K2PtCl6 (powder, 2p3/2, relative to vacuum, charging-corrected with C 1s = 290.0 eV, for K) | lab-measured | core-level binding energy 298.3 eV
VOPO4(H2O)2 (V 2p3/2, V5+, before discharge, for V) | lab-measured | core-level binding energy 518 eV
(Al0.14Ga0.86)2O3 (β, 2p3/2, for Ga) | lab-measured | core-level binding energy 1117.6 eV
(In0.74Ga0.26)2O3 (film, 3d5/2, for In) | lab-measured | core-level binding energy 444.2 eV
Y2O3 (O 1s, for O, 298 K) | lab-measured | core-level binding energy 529.9 eV
Bi (5s, for Bi) | lab-measured | core-level binding energy 160 eV
HfO2 (film, 4f7/2 (lower-energy peak of 4f doublet), film described as fully oxidized HfOx, for Hf) | lab-measured | core-level binding energy 17.1 eV
Y (3s1/2, for Y) | lab-measured | core-level binding energy 395 eV
Ag2SO4 (3d5/2, for Ag) | lab-measured | core-level binding energy 367.9 eV
Al2O3 (γ, 2p, for Al) | lab-measured | core-level binding energy 74.5 eV
ZrCo (2p3/2, relative to Fermi level, for Co) | lab-measured | core-level binding energy 778.6 eV
CdS (film, S 2p3/2, relative to valence band maximum, for S) | lab-measured | core-level binding energy 159.9 eV
B4.55C (R-3m, polycrystal, rhombohedral, B 1s, B-B bonded component, for B) | lab-measured | core-level binding energy 187.32 eV
PbS (Fm-3m, film, rock-salt, 4f7/2, for Pb) | lab-measured | core-level binding energy 137.4 eV
SiO2 (Si 2p, silica in rice husk ash, for Si) | lab-measured | core-level binding energy 103 eV
MnS (Fm-3m, α, 2p3/2, for Mn) | lab-measured | core-level binding energy 640.5 eV
Pd(NO3)2 (3d5/2, for Pd) | lab-measured | core-level binding energy 338.2 eV
Re (5s, for Re) | lab-measured | core-level binding energy 82.8 eV
Ta2O5 (film, 4f5/2, surface oxide on Ta film, for Ta) | lab-measured | core-level binding energy 28 eV
Tm (4s1/2, for Tm) | lab-measured | core-level binding energy 470 eV
RbBr (3p3/2, for Br) | lab-measured | core-level binding energy 182.1 eV
TiO2 (film, Ti 2p3/2, fitted component of mixed oxynitrided surface layer, for Ti) | lab-measured | core-level binding energy 458.28 eV
Ag (4s1/2, for Ag) | lab-measured | core-level binding energy 95 eV
Tb (4d, doublet unresolved, for Tb) | lab-measured | core-level binding energy 150.5 eV
BaF2 (1s, relative to Fermi level, C 1s at 284.0 eV, for F) | lab-measured | core-level binding energy 686.7 eV
CuS (powder, Cu 2p3/2, tetrahedral Cu site, for Cu) | lab-measured | core-level binding energy 932.45 eV
Si (2p, typical value for elemental Si, referenced to adventitious C 1s at 285.0 eV, for Si) | lab-measured | core-level binding energy 99.6 eV
FePO4 (3p, C 1s reference at 285 eV, for Fe) | lab-measured | core-level binding energy 57.4 eV
TiO2 (Ti 2p, rounded value, for Ti) | lab-measured | core-level binding energy 458 eV
HgO (O 1s, average of database entries, for O) | lab-measured | core-level binding energy 529.9 eV
PdF2 (P42/mnm, rutile, 3d5/2, for Pd) | lab-measured | core-level binding energy 337.7 eV
Ag2O (O 1s, average of database entries, for O) | lab-measured | core-level binding energy 529.6 eV